{"formula": "KMgF3 (E2_1 (perovskite type), listed as cubic)", "source": "measured", "unit cell": "a = 4.01 Å"}
{"formula": "LiZnSb (P63mc, GaGeLi type)", "source": "measured", "unit cell": "a = 4.431 Å, c = 7.157 Å"}
{"formula": "Ga2O3 (β)", "source": "measured", "unit cell": "b = 3.06 Å"}
{"formula": "Ru2MnGe (Fm-3m, L21, 298 K)", "source": "measured", "unit cell": "a = 5.985 Å"}
{"formula": "Y0.5Pr1.5PbSi2S8 (trigonal)", "source": "measured", "unit cell": "a = 8.939 Å, c = 26.504 Å"}
{"formula": "Pu2S3 (I-43d, γ, cubic, Th3P4 type)", "source": "measured", "unit cell": "a = 8.46 Å"}
{"formula": "Fe", "source": "measured", "unit cell": "a = 2.867 Å"}
{"formula": "Na11Hg52 (Na11Hg52 type)", "source": "measured", "unit cell": "a = 39.703 Å, c = 9.681 Å"}